Measured properties

CaCO3 (aragonite, Pcmn setting) | measured | unit cell a = 7.961 Å, b = 4.958 Å, c = 5.739 Å
ErPd2P2 (I4/mmm, powder, ThCr2Si2 type) | measured | unit cell a = 4.022 Å, c = 9.841 Å
Ni3GaSb (ε, hexagonal) | measured | unit cell a = 4 Å
SrS (Fm-3m, rock-salt (B1)) | measured | unit cell a = 6.024 Å
MnGd2Mn2Ge3O12 (Ia-3d, garnet) | measured | unit cell a = 12.555 Å
Co2SiO4 (olivine) | measured | unit cell a = 4.782 Å, b = 10.304 Å, c = 6.004 Å
LuAsO4 (I41/amd, zircon) | measured | unit cell a = 6.949 Å, c = 6.227 Å
CuFe2S3 (cubanite) | measured | unit cell a = 6.231 Å, b = 11.117 Å, c = 6.467 Å